Measured properties

Task: give the experimental result for MgAl2(PO4)2(OH)2 (lazulite).
Answer: density 3.12 g/cm³

Task: give the experimental result for FeCr2O4 (Fd-3m, chromite, spinel).
Answer: density 5.09 g/cm³

Q: What density has been measured for Ca5(SiO4)2(SO4) (ternesite)?
A: 2.94 g/cm³.

Task: give the experimental result for Se (gray, hexagonal).
Answer: density 4.809 g/cm³

Q: What density has been measured for W (Im-3m, bcc)?
A: 19.41 g/cm³.

Task: give the experimental result for Hf5Si3 (P63/mcm, D8_8, possibly stabilised by C, N, O or B impurities).
Answer: density 10.8 g/cm³

Task: give the experimental result for V (bcc).
Answer: density 6.092 g/cm³

Task: give the experimental result for GaAs (solid at its melting point).
Answer: density 5.16 g/cm³

Q: What density has been measured for BiOI (tetragonal crystals)?
A: 7.922 g/cm³.

Q: What density has been measured for FeO(OH) (lepidocrocite, specific gravity)?
A: 4.09 g/cm³.

Q: What density has been measured for Al (polycrystal, hard-drawn, 293 K)?
A: 2.695 g/cm³.

Q: What density has been measured for Ce0.5Er1.5PbSi2S8 (trigonal, calculated from lattice parameters)?
A: 4.7257 g/cm³.

Q: What density has been measured for Cs2Sn3Se7 (monoclinic)?
A: 3.6 g/cm³.

Q: What density has been measured for Cr2S3 (P-31c, hexagonal)?
A: 3.87 g/cm³.

Task: give the experimental result for Ce2SiO4Te (orthorhombic, calculated from X-ray cell, 153 K).
Answer: density 6.356 g/cm³

Task: give the experimental result for Ni0.938V0.062 (polycrystal, 293 K).
Answer: density 8.8 g/cm³

Task: give the experimental result for Mn5H2(PO4)4(H2O)4 (hureaulite, calculated from measured cell).
Answer: density 3.23 g/cm³

Task: give the experimental result for CoSO4 (β, 298 K).
Answer: density 3.77 g/cm³

Q: What density has been measured for Zn3(AsO4)2(H2O)2 (warikahnite, measured specific gravity)?
A: 4.24 g/cm³.

Q: What density has been measured for SiAs?
A: 3.76 g/cm³.

Q: What density has been measured for ZnO (hexagonal, 293 K)?
A: 5.7 g/cm³.

Q: What density has been measured for RbBr (260 K)?
A: 3.364 g/cm³.

Q: What density has been measured for PbSe2O5 (monoclinic)?
A: 5.93 g/cm³.

Task: give the experimental result for PuGe3 (Pm-3m, AuCu3 type).
Answer: density 10.07 g/cm³

Q: What density has been measured for Na15.15Ca0.6Al16.33Si31.65O96(H2O)16 (I41/acd, analcime, from X-ray cell)?
A: 2.264 g/cm³.

Q: What density has been measured for SiO2 (amorphous, bulk quartz glass)?
A: 2.2 g/cm³.

Q: What density has been measured for Mn3(AsO3)2 (armangite)?
A: 4.43 g/cm³.

Q: What density has been measured for FeAl2(PO4)2(OH)2(H2O)6 (vauxite, calculated from X-ray cell)?
A: 2.401 g/cm³.

Q: What density has been measured for Cu?
A: 8.904 g/cm³.

Task: give the experimental result for Er (initial density of shock samples).
Answer: density 9.05 g/cm³

Q: What density has been measured for Na0.44Bi0.44Ba0.12TiO3 (P4mm, ceramic, tetragonal perovskite, X-ray density)?
A: 5.87 g/cm³.

Q: What density has been measured for Na2SO4 (Fddd, thenardite, specific gravity)?
A: 2.67 g/cm³.